Ba0.6Sr0.4TiO3 ($E_g$ = 3.1 eV) is a wide-gap material. BaC6 has no band gap: it is a metal. BaMg3SiN4 has a 4.0 eV band gap. Cu2BaSnSe2S2 is a semiconductor. Its band gap is around 1.63 eV.